Nd13Zn58 (P63mc, powder, Gd13Zn58 type) was studied experimentally, and its unit cell equals a = 14.53 Å, c = 14.09 Å.

LaF3 (P63cm, same c for Z=6 and Z=2 cells, 290 K) was studied experimentally, and its unit cell equals c = 7.35 Å.

Gd2ZrSe5 (orthorhombic) was studied experimentally, and its unit cell equals a = 12.06 Å, b = 7.6 Å, c = 8.14 Å.

MgAl2O4 (Fd-3m, powder, spinel, in two-phase Mg/Al oxide calcined at 1173 K) was studied experimentally, and its unit cell equals a = 8.09 Å.

As measured, LaNiO3 (perovskite, pseudocubic lattice parameter) is found to have a unit cell of a = 3.86 Å.

HgO (montroydite, 298 K) was studied experimentally, and its unit cell equals a = 6.61 Å, b = 5.52 Å, c = 3.52 Å.

As measured, Y6FeSi2S14 (hexagonal) is found to have a unit cell of a = 9.8 Å, c = 5.65 Å.

KNbO2F (Pm-3m, cubic perovskite) was studied experimentally, and its unit cell equals a = 4.01 Å.

Rh7B3 (hexagonal) was studied experimentally, and its unit cell equals a = 7.47 Å, c = 4.78 Å.

As measured, TaCr2 (P63/mmc, MgZn2 type (C14)) is found to have a unit cell of a = 4.93 Å, c = 8.08 Å.

Eu was studied experimentally, and its unit cell equals a = 4.58 Å.

LaF3 (P-3c1) was studied experimentally, and its unit cell equals a = 7.18 Å, c = 7.35 Å.

As measured, Ho(OH)WO4 (monoclinic P21/c) is found to have a unit cell of a = 5.23 Å, b = 12.37 Å, c = 6.73 Å.

TbCo2Ge2 (I4/mmm, powder, ThCr2Si2 type) was studied experimentally, and its unit cell equals a = 3.98 Å, c = 10.05 Å.

NaFeCl4 was studied experimentally, and its unit cell equals a = 10.34 Å, b = 9.88 Å, c = 6.24 Å.

As measured, Zr0.897Y0.206O2.103 (cubic, vacuum annealed at 2000 C, slightly oxygen-deficient) is found to have a unit cell of a = 5.14 Å.

CeS (precipitate in Ti alloy) was studied experimentally, and its unit cell equals a = 5.78 Å.

TaC0.93 (Fm-3m, B1 (NaCl type)) was studied experimentally, and its unit cell equals a = 4.45 Å.

ZrN (fcc) was studied experimentally, and its unit cell equals a = 4.58 Å.

Yb(PO3)3 (R3, R3 form, hexagonal axes) was studied experimentally, and its unit cell equals a = 20.97 Å, c = 12.13 Å.

MnU3O10 (powder, hexagonal pseudo-cell (subcell), dry synthesis) was studied experimentally, and its unit cell equals a = 3.8 Å, c = 4.14 Å.

Si35P11Te2.27Br5.04 (clathrate-I) was studied experimentally, and its unit cell equals a = 9.98 Å.

Ag0.84Nd3GeS7 (hexagonal, along c) was studied experimentally, and its unit cell equals c = 5.77 Å.

As measured, Sb2MnO4 (tetragonal) is found to have a unit cell of a = 8.7 Å, c = 5.99 Å.

As measured, RuO2 (P42/mnm, rutile) is found to have a unit cell of a = 4.49 Å, c = 3.11 Å.

As measured, Na12Al12Si12O48 (Pm-3m, zeolite A, anhydrous) is found to have a unit cell of a = 12.28 Å.

As measured, Cu0.09Ag1.04Pb0.65Sb2.82As0.37S6.08 (roshchinite) is found to have a unit cell of a = 19.08 Å, b = 8.46 Å, c = 12.95 Å.

CsNiVF6 (cubic) was studied experimentally, and its unit cell equals a = 10.36 Å.

As measured, NbB (orthorhombic) is found to have a unit cell of b = 8.71 Å.

As measured, Na7U2F15 (orthorhombic) is found to have a unit cell of a = 17.7 Å, b = 29.8 Å, c = 12.7 Å.

As measured, Mg0.9Fe0.1SiO3 (powder, majorite garnet, nominal composition, some Fe3+, trace stishovite) is found to have a unit cell of c = 11.44 Å.

URh2Si2 (I4/mmm, ThCr2Si2 type) was studied experimentally, and its unit cell equals a = 4.01 Å, c = 10.03 Å.